Experimental results

[measured] TiO2 (Pbca, brookite): band gap = 3.2 eV
[measured] Tm2O3 (film, single-crystal epitaxial film on Si(001)): band gap = 5.76 eV
[measured] PbSe (cubic): band gap = 0.28 eV
[measured] Cu3AsSe4 (298 K): band gap = 0.88 eV
[measured] EuO (cubic): band gap = 1.12 eV
[measured] Pb0.83Sn0.17Te (77 K): band gap = 0.1 eV
[measured] HgI2 (direct, 298 K): band gap = 2.15 eV
[measured] RbCl: band gap = 8.29 eV